When Ti (P63/mmc, hexagonal (α), along c, 293 K) is measured, the unit cell is c = 4.72 Å.

Researchers measured Al3Fe (orthorhombic, lattice distorted by twinning) and found that its unit cell is a = 15.7 Å, b = 8.17 Å, c = 48.23 Å.

When Cs2Mo6Te6 (P63/m, Tl2Mo6Se6 type) is measured, the unit cell is a = 10.09 Å, c = 4.6 Å.

Researchers measured Dy(OH)WO4 (monoclinic P21/c) and found that its unit cell is a = 5.25 Å, b = 12.41 Å, c = 6.75 Å.

When La0.67Sr0.33CoO3 (ceramic, cubic perovskite, pseudocubic cell, slight rhombohedral distortion, oxygen content nominal) is measured, the unit cell is a = 3.84 Å.

Researchers measured Ca0.92Na0.08Al1.92Si2.08O8 (anorthite, natural lunar plagioclase, An92.1 Ab7.5 Or0.4, triclinic) and found that its unit cell is a = 8.18 Å, b = 12.87 Å, c = 14.18 Å.

When Y0.9Gd0.1Ba1.9Sr0.1Cu3O6.84 (ceramic, orthorhombic, YBa2Cu3O7-δ type) is measured, the unit cell is a = 3.84 Å, b = 3.88 Å, c = 11.7 Å.

Researchers measured Ta5Si3 (tetragonal, low-temperature) and found that its unit cell is a = 6.52 Å, c = 11.87 Å.

When KAlP2O7 (monoclinic) is measured, the unit cell is a = 7.31 Å.

Researchers measured PbBi2Nb2O9 and found that its unit cell is c = 25.5 Å.

Researchers measured MoBe2 (P63/mmc, MgZn2 type) and found that its unit cell is a = 4.43 Å, c = 7.34 Å.

Researchers measured RbGaP2O7 (NaFeP2O7 (I) type) and found that its unit cell is a = 7.45 Å, b = 9.8 Å, c = 8.23 Å.

When Ca2SiO3(OH)2 (hillebrandite) is measured, the unit cell is b = 7.26 Å, c = 11.85 Å.

Researchers measured Ni3Sn (P63/mmc, LT, Mg3Cd type) and found that its unit cell is c = 4.25 Å.

When K2NaAlF6 (Pa-3, cubic Pa3 elpasolite) is measured, the unit cell is a = 8.11 Å.

Researchers measured MgMn2O4 (tetragonally distorted spinel) and found that its unit cell is a = 8.07 Å.

Researchers measured MgCO3(H2O)5 (monoclinic) and found that its unit cell is a = 7.36 Å, b = 7.63 Å, c = 12.49 Å.

Researchers measured Ag2HgSnS4 (orthorhombic) and found that its unit cell is a = 8.15 Å.

When Na3Mg(CO3)2Cl (northupite) is measured, the unit cell is a = 13.98 Å.

When MgTiO3 (R-3, geikielite) is measured, the unit cell is a = 5.09 Å.

When CaSnO3 (orthorhombic) is measured, the unit cell is a = 5.53 Å, b = 5.68 Å, c = 7.91 Å.

Researchers measured NaVO3 (monoclinic) and found that its unit cell is a = 10.33 Å, b = 9.47 Å, c = 5.88 Å.

Researchers measured Mn2SiSe4 (orthorhombic) and found that its unit cell is b = 7.78 Å.

Researchers measured Cu9S5 (digenite, pseudo-cubic cell) and found that its unit cell is a = 5.56 Å.